Reported measurements

In the laboratory, Cu2O (film, annealed at 573 K, with CuO, Cu2O's edge is higher) shows a size of the valence band offset of 0.38 eV.
In the laboratory, Ge ((111) face, thin Si overlayer on (111) Ge, probably not pseudomorphic, with Si, Ge's edge is higher) shows a size of the valence band offset of 0.4 eV.
In the laboratory, CdSe (amorphous Ge on cleaved CdSe, staggered gaps, with Ge, Ge's edge is higher) shows a size of the valence band offset of 1.3 eV.
According to lab measurements, CdTe ((001) face, average, CdTe(001) on GaAs(001), with GaAs) has a size of the valence band offset of 0.08 eV.
According to lab measurements, SrTiO3 (film, depends on oxygen content, with Si, Si's edge is higher) has a size of the valence band offset of 2.65 eV.
In the laboratory, ZnSe ((110) face, non-polar interface, with GaAs) shows a size of the valence band offset of 1.05 eV.
In the laboratory, Ga0.47In0.53As (with InP) shows a size of the valence band offset of 0.37 eV.
According to lab measurements, Al2O3 (film, ALD film, with Al0.25Ga0.75N, Al0.25Ga0.75N's edge is higher) has a size of the valence band offset of 1.2 eV.